Ag (298 K) by measurement -> work function 4.3 eV
Pt (approximate value, electrode) by measurement -> work function 5.6 eV
Zr by measurement -> work function 3.9 eV
Ru (hcp) by measurement -> work function 4.5 eV